| compound | isomer shift [mm/s], experimental |
|---|---|
| Mg0.44Fe0.20Ca0.36SiO3 (augite, against metallic iron, Fe2+ at M2 site, heated at 1000 C, for Fe, 77 K) | 1.26 |
| SnTe (against ZnTe source, for Te, 77 K) | 0.2 |
| (Ca0.98Na0.03)(Mg0.68Al0.16Fe0.10Ti0.04)(Si1.77Al0.23)O6 (C2/c, powder, diopside, Fe2+, against alpha-Fe, for Fe, 125 K) | 1.29 |
| AgAlTe2 (against ZnTe source, for Te) | 0.07 |
| Sr(Sn2F5)2 (against alpha-Sn, for Sn, 80 K) | 1.34 |
| Fe2O3 (maghemite, against metallic Fe, octahedral B site, for Fe, 298 K) | 0.36 |
| Fe0.632Ni0.343C0.025 (against alpha-Fe, low-field component, for Fe) | 0.058 |
| CaLaBaCu2.91Fe0.09O7 (P4/mmm, relative to metallic Fe at RT; doublet A, Fe at Cu(1) chain site, fourfold oxygen coordination, for Fe, 298 K) | 0.115 |
| FeS2 (powder, pyrite, relative to alpha-iron; in flotation concentrate, for Fe, 300 K) | 0.37 |
| Fe2O3 (R-3c, hematite (α), relative to alpha-Fe, for Fe, 300 K) | 0.39 |
| Gd3Fe5O12 (Ia-3d, powder, garnet, 24d site, relative to α-Fe at room temperature, for Fe) | 0.16 |
| SbCl5 (relative to InSb, for Sb) | 4.9 |
| Eu2O3 (153Eu, relative to EuF3, for Eu) | -1.2 |
| Fe2.12Mg0.81O4 (powder, maghemite, relative to alpha-Fe, tetrahedral A site, for Fe, 20 K) | 0.424 |
| KCeFe(CN)6 (relative to metallic iron, for Fe, 80 K) | -0.072 |
| Sn4(OH)6Cl2 (relative to alpha-Sn, for Sn) | 0.81 |
| SnTaS2 (relative to BaSnO3, for Sn, 295 K) | 3.06 |
| Nd2Fe17N2.6 (18f site, relative to room-temperature alpha-iron, for Fe, 85 K) | 0.175 |
| RhTe2 (against ZnTe source, for Te, 293 K) | 0 |
| Fe2.15Mg0.78O4 (powder, maghemite, relative to alpha-Fe, tetrahedral A site, for Fe, 20 K) | 0.392 |
| Pt0.1Fe0.9 (130 keV transition, relative to Pt metal, for Pt, 4.2 K) | -1.7 |
| Eu2O3 (151Eu 21.5 keV, against EuF3, for Eu) | 1.017 |
| K3NpO2F5 (237Np, against NpO2, for Np, 4.2 K) | -46 |
| Mg2Ca0.5Fe0.5Al1.5Cr0.5Si3O12 (Ia-3d, garnet, relative to Fe; eightfold Fe2+, for Fe, 298 K) | 1.28 |
| H2TeO3 (vs 125I/Cu source, for Te, 80 K) | 1.3 |
| Sr2FeMoO6 (polycrystal, tetragonal double perovskite, against metallic iron; second component, strongly disordered, annealed 960 C, for Fe, 10 K) | 0.59 |
| SnCo2O4 (Fd-3m, inverse spinel, against SnO2, approximate, for Sn) | 0.1 |
| Co2RuO4 (relative to Ru metal, for Ru, 4.2 K) | -0.567 |
| TiFe(CN)6 (low-spin Fe(II) site, relative to iron metal at room temperature, for Fe, 77 K) | -0.01 |
| CsIF6 (129I, relative to ZnTe, for I, 90 K) | 2.45 |
| LiFeCo3TeO8 (orthorhombic spinel-derived, octahedral B site, against 57Co in Rh, for Fe, 298 K) | 0.238 |
| Au (dilute 119Sn impurity in host metal, relative to alpha-Sn, for Sn, 298 K) | 0.15 |